{"formula": "NH4BeBP2O8(H2O)0.33 (cubic)", "source": "measured", "unit cell": "a = 12.46 Å"}
{"formula": "Pb0.78Sn0.22Te (orthorhombic, incommensurate superstructure, basic cell, 78 K)", "source": "measured", "unit cell": "a = 4.52 Å, b = 4.53 Å, c = 6.41 Å"}
{"formula": "Ca4AlSi(SO4)F13(H2O)12 (Fd-3, chukhrovite, synthetic)", "source": "measured", "unit cell": "a = 16.71 Å"}
{"formula": "Mg2B2O4(OH)2 (ascharite (monoclinic))", "source": "measured", "unit cell": "a = 12.5 Å, b = 10.42 Å, c = 3.14 Å"}
{"formula": "KFeSe2", "source": "measured", "unit cell": "a = 7.34 Å, b = 11.75 Å, c = 5.63 Å"}
{"formula": "TiCu (powder, γ, tetragonal)", "source": "measured", "unit cell": "a = 3.13 Å, c = 5.91 Å"}
{"formula": "V3Si (Pm-3n, Cr3Si type)", "source": "measured", "unit cell": "a = 4.73 Å"}
{"formula": "NiIn2S4 (Fd-3m, spinel)", "source": "measured", "unit cell": "a = 10.52 Å"}
{"formula": "PbMoO4 (wulfenite)", "source": "measured", "unit cell": "a = 5.43 Å, c = 12.11 Å"}
{"formula": "H3BO3 (sassolite, triclinic, 298 K)", "source": "measured", "unit cell": "a = 7.04 Å, b = 7.05 Å, c = 6.58 Å"}
{"formula": "Mg2SiS4 (orthorhombic)", "source": "measured", "unit cell": "a = 12.64 Å, b = 7.47 Å, c = 5.92 Å"}
{"formula": "(PbS)1.18TiS2 (orthorhombic misfit layer, TiS2 sublattice)", "source": "measured", "unit cell": "a = 3.41 Å, b = 5.88 Å, c = 23.41 Å"}
{"formula": "Cu2S (hexagonal chalcocite (β))", "source": "measured", "unit cell": "a = 3.96 Å, c = 6.72 Å"}
{"formula": "Ti3O5 (monoclinic)", "source": "measured", "unit cell": "a = 9.76 Å, b = 3.8 Å, c = 9.45 Å"}
{"formula": "Ac2O3 (hexagonal)", "source": "measured", "unit cell": "a = 4.07 Å, c = 6.29 Å"}
{"formula": "Ga2O3 (monoclinic, 300 K)", "source": "measured", "unit cell": "a = 12.23 Å"}
{"formula": "HoBa2Cu3O6.71 (orthorhombic, as grown under 1 atm O2)", "source": "measured", "unit cell": "a = 3.82 Å, b = 3.89 Å, c = 11.67 Å"}
{"formula": "Hg0.8Ru0.2Ba2CuO4.2 (powder, 1201)", "source": "measured", "unit cell": "a = 3.88 Å, c = 9.47 Å"}
{"formula": "PrCo4B (P6/mmm, CeCo4B type, 298 K)", "source": "measured", "unit cell": "a = 5.11 Å"}
{"formula": "Ni3Si (Pm-3m, Cu3Au type)", "source": "measured", "unit cell": "a = 3.51 Å"}
{"formula": "BaLa4Ti4O15 (P-3c1, 10H)", "source": "measured", "unit cell": "a = 5.57 Å, c = 22.46 Å"}
{"formula": "Tc (hcp)", "source": "measured", "unit cell": "a = 2.73 Å, c = 4.39 Å"}
{"formula": "LaOI (P4/nmm, PbFCl type)", "source": "measured", "unit cell": "a = 4.14 Å, c = 9.13 Å"}
{"formula": "KAlSi3O8 (maximum microcline, 298 K)", "source": "measured", "unit cell": "a = 8.56 Å, b = 12.96 Å, c = 7.22 Å"}